By experiment, one obtains for Mg (heat of atomisation at 298 K and 1 atm, 298 K) a cohesive energy of 35.1 kcal/mol.